composition	effective paramagnetic moment (measured) [μB]
MnS2 (Pa-3, pyrite, for Mn)	6.1
PrBa2Cu3O7 (ceramic, orthorhombic, modified Curie-Weiss fit above 17.8 K, for Pr)	2.63
Ti5O9 (average per Ti atom, above the transition up to 500 K, temperature-independent term subtracted, for Ti)	0.245
Ce (polycrystal, Curie-Weiss fit above 100 K, cooling curves, mixed gamma-fcc and dhcp phases, for Ce)	2.51
EuH1.9 (for Eu)	7
Tm (powder, from Curie-Weiss region at higher temperatures, for Tm)	7.6
GdAl3 (for Gd, 82 to 385 K)	8.35
NH4V(SO4)2(H2O)12 (for V, 300 K)	2.7
Cs3Mo2Br9 (reduced by Mo-Mo bonding, value at 298 K, for Mo, 298 K)	0.8
YbInCu4 (above valence transition, for Yb)	4.37
GdBi (Fm-3m, NaCl type, for Gd)	8.03
Cr(NH3)4(H2O)SO4 (for Cr, 90 K)	4.74
K3CrO8 (approximate value, for Cr, 298 K)	1.8
Gd2NiGe3 (polycrystal, AlB2-derived hexagonal, fit above 100 K, for Gd)	8
TbRh2Si2 (Curie-Weiss fit 150-300 K, for Tb, along c)	10.3
Nd2S3 (γ, for Nd, 298 K)	3.44